Reported measurements

## FeSi2 (298 K)
Measured results
formation enthalpy: -70.3 kJ/mol

## KH (298 K)
Measured results
formation enthalpy: -57.79 kJ/mol